Laboratory data

formula & method & refractive index \\
\hline
Cu3(MoO4)2(OH)2 (P21/c, at 589 nm, lindgrenite, greatest principal value) & experiment & 2.02 \\
Ca3(VO4)2 & experiment & 1.89 \\
Na3PO4(H2O)12 (P-3c1, at 589 nm, in the basal plane) & experiment & 1.4486 \\
K2.5Mg2.1Ca1.4Na0.3Al9.9Si26.5O72(H2O)28.03 (at 589 nm, mazzite, along c) & experiment & 1.499 \\
BaCl2(H2O)2 (at 589 nm, greatest principal value, 298 K) & experiment & 1.658 \\
CaMgSiO4 (at 589 nm, monticellite, single value) & experiment & 1.65 \\
Pb(UO2)2(PO4)2(H2O)4 (at 589 nm, przhevalskite, greatest principal value) & experiment & 1.752 \\
Na2Si2O5 (at 589 nm, monoclinic, middle principal value) & experiment & 1.51 \\